Values from experiment

composition	bond length (measured) [Å]
CrTe (P63/mmc, NiAs type, for Cr-Te)	2.77
BaMnF4 (Cmc21, shortest of several Ba-F distances, for Ba-F, 298 K)	2.588
SiO2 (β-quartz, for Si-O)	1.61
S(CN)2 (for C-S)	1.72
GdS (Fm-3m, NaCl type (B1), for Gd-S)	2.78
Cu (for Cu-Cu)	2.54
SmOI (P4/nmm, PbFCl type, for Sm-O)	2.31
V7O13 (P-1, Magnéli phase, triclinic, V3-V5 sites, in chain, metallic phase, for V-V, 298 K)	2.92
NbI4 (α, within metal atom pairs, for Nb-Nb)	3.31
SrPt(CN)4(H2O)3 (metal-metal distance along chain, for Pt-Pt)	3.09
ZrSe3 (P21/m, ZrSe3 type, variant A, shortest metal-chalcogen distance, for Zr-Se)	2.717
CaSe (for Ca-Se)	2.96
Lu3Pd4Ge4 (Immm, Gd3Cu4Ge4 type, Ge-Ge dumbbell, for Ge-Ge)	2.59
NbS3 (P-1, triclinic, normal form, intrachain anion pair, for S-S)	2.05
YBa2Cu3O6.91 (Pmmm, orthorhombic, Y-O(2), for Y-O)	2.378
MnCoSi (Pnma, TiNiSi type, shortest Mn-Mn distance, for Mn-Mn, 298 K)	3.087
Cu0.92Ti2S4 (Fd-3m, spinel, for Ti-S)	2.44
V3O5 (P2/c, low-temperature monoclinic, V(12)-O(32), for V-O, 298 K)	2.0913
Ga2O3 (R-3c, Al2O3 type (corundum), mean distance, six-coordinate metal, for Ga-O)	2
KCl (for K-Cl)	3.138
Fe2GeS4 (olivine, mean octahedral M-X distance, for Fe-S)	2.534
RbNiF3 (P63/mmc, 6H, Ni(2)-F(1), three bonds, for Ni-F)	2.036
Hg2(ClO4)2(H2O)4 (for Hg-Hg)	2.5
Li3N (Li between the layers, two-coordinate, for Li-N)	1.94
NiAs (P63/mmc, NiAs type, between Ni atoms in adjacent layers, for Ni-Ni)	2.52
K8Nb7P7O39 (P-1, shortest at K4 site, average structure of modulated phase, for K-O, 293 K)	2.782
Cd2Ge7O16 (P-4b2, mean, octahedral Ge, for Ge-O)	1.89
Cd2P2O7 (P-1, to bridging oxygen of diphosphate, for P-O, 298 K)	1.6
TbCo2Si2 (I4/mmm, ThCr2Si2 type, for Si-Si)	2.502
VC (Fm-3m, NaCl type, for V-C)	2.08
Ce2Ni7 (hP36, for Ni-Ni)	2.46
Na6Zn(SO4)4(H2O)2 (P-1, to water oxygen, for Zn-O)	2.032